Experimental results

- MnCo0.98Fe0.02Si (polycrystal, TiNiSi type, 298 K): unit cell (experimental) a = 5.872 Å, b = 3.698 Å, c = 6.878 Å
- Sm2(OH)4SO4(H2O)2 (powder): unit cell (experimental) a = 16.668 Å, b = 3.779 Å, c = 6.29 Å
- Mg1.0Ca9.0(PO4)6(OH)2 (P63/m, apatite): unit cell (experimental) a = 9.416 Å, c = 6.858 Å
- Na2Hg3S4 (orthorhombic): unit cell (experimental) a = 7.308 Å, b = 14.011 Å, c = 8.231 Å
- ZnGa2Se4 (I-4, defect chalcopyrite, structure uncertain, 298 K): unit cell (experimental) a = 5.496 Å, c = 10.99 Å
- BaMg2Al2(PO4)3(OH)3 (penikisite): unit cell (experimental) a = 8.999 Å, b = 12.069 Å, c = 4.921 Å
- CaNaPO4 (β-K2SO4 type superstructure, Pn2_1a, tripled a axis, Pn2_1a setting): unit cell (experimental) a = 20.397 Å, b = 5.412 Å, c = 9.161 Å
- YAlO3 (orthorhombic perovskite): unit cell (experimental) a = 5.18 Å, b = 5.31 Å, c = 7.35 Å
- Na0.5K0.5Ca5.5Ba3.5(SO4)3(H2O)Si11Al9O41(OH)2 (P-62m, wenkite): unit cell (experimental) a = 13.511 Å, c = 7.462 Å
- (NH4)4NaAl2(SO4)4Cl(OH)2 (I41/acd, adranosite): unit cell (experimental) a = 18.118 Å, c = 11.32 Å
- SiV3 (Pm-3n, A15): unit cell (experimental) a = 4.728 Å
- Cu2SiS3 (wurtzite, high-temperature allotrope): unit cell (experimental) a = 3.684 Å
- Y2BaCuO5 (orthorhombic, after reduction and catalytic use): unit cell (experimental) a = 12.172 Å, b = 5.659 Å, c = 7.129 Å
- PuH2 (fcc): unit cell (experimental) a = 5.359 Å
- Rb6Sn2S7 (orthorhombic): unit cell (experimental) a = 9.982 Å, b = 13.45 Å, c = 15.2 Å
- Pb3SiAl10O20 (I2/m setting): unit cell (experimental) a = 14.34 Å, b = 11.39 Å, c = 4.96 Å
- Ni1.5Mg1.5B3P3O12(OH)6(H2O)6 (trigonal, composition approximate, x about 1.5): unit cell (experimental) a = 14.957 Å, c = 13.812 Å
- CO2 (Pa-3, CO2 type): unit cell (experimental) a = 5.56 Å
- MgMn2O4 (distorted spinel): unit cell (experimental) a = 8.07 Å, c = 9.28 Å
- B4C (R-3m, powder, 293 K): unit cell (experimental) a = 5.586 Å
- Al2O3 (α (hexagonal)): unit cell (experimental) a = 4.8 Å
- Sm2Rh3Ge5 (Lu2Co3Si5 type): unit cell (experimental) a = 10.005 Å, b = 12.084 Å, c = 5.894 Å
- In0.9818Ga0.0182 (I4/mmm, A6): unit cell (experimental) a = 3.244 Å, c = 4.936 Å
- Y2Ni15B6 (298 K): unit cell (experimental) a = 14.224 Å, b = 10.679 Å, c = 9.577 Å